Values from experiment

Q: What quadrupole splitting has been measured for SrFe12O19 (M-type hexaferrite, 2a octahedral site, for Fe, 298 K)?
A: 0.03 mm/s.